Values from experiment

formula, source, elastic constant C22 [GPa]
MgSiO3 (orthorhombic perovskite), measured, 525